Values from experiment

By experiment, one obtains for BiFeO3 (R3c, rhombohedrally distorted perovskite, approximate) a Néel temperature of 370 °C. By experiment, one obtains for Fe2O3 (R-3c, α (haematite), parasitic ferromagnetism; printed as Curie temperature) a Néel temperature of 675 °C. Measurements on Dy (hcp) yield a Néel temperature of -97 °C. Measurements on Fe2O3 (hematite, more precise later experiments) yield a Néel temperature of 696 °C. By experiment, one obtains for FeOOH (goethite (α)) a Néel temperature of 120 °C. Measurements on Fe2O3 (R-3c, hematite (α, corundum type), upper limit of canted weak ferromagnetism) yield a Néel temperature of 675 °C. By experiment, one obtains for CuFeS2 (chalcopyrite) a Néel temperature of 550 °C. Measurements on Eu (bcc) yield a Néel temperature of -184 °C. By experiment, one obtains for Fe2O3 (hematite (α), given as Curie point of the parasitic ferromagnetism) a Néel temperature of 675 °C.